As measured, MgCO3 (trigonal) is found to have a standard entropy of 66 J/(mol K).
As measured, KCl (298.15 K) is found to have a standard entropy of 82.57 J/(mol K).
Ta (298 K) was studied experimentally, and its standard entropy equals 42 J/(mol K).
As (α, 298 K) was studied experimentally, and its standard entropy equals 35.15 J/(mol K).
Mg2V2O7 (triclinic, 298 K) was studied experimentally, and its standard entropy equals 200.4 J/(mol K).
As measured, AuCl3 (298 K) is found to have a standard entropy of 146.4 J/(mol K).
As measured, WO3 (monoclinic, 298 K) is found to have a standard entropy of 75.9 J/(mol K).
Be(OH)2 (beta) was studied experimentally, and its standard entropy equals 46.02 J/(mol K).
As measured, La (P63/mmc, A3 (hexagonal), 298 K) is found to have a standard entropy of 57.3 J/(mol K).
Sn (white, 298 K) was studied experimentally, and its standard entropy equals 51.5 J/(mol K).
As measured, Mg(NO3)2 (298 K) is found to have a standard entropy of 164 J/(mol K).
K2S5 (triclinic) was studied experimentally, and its standard entropy equals 257 J/(mol K).
CaAl2Si2O8(H2O)2 (298 K) was studied experimentally, and its standard entropy equals 237.7 J/(mol K).
As measured, NaAlSiO4 (nepheline, 298 K) is found to have a standard entropy of 123 J/(mol K).
Bi2O3 (298 K) was studied experimentally, and its standard entropy equals 151.46 J/(mol K).
As measured, MgAl2O4 (cubic) is found to have a standard entropy of 81 J/(mol K).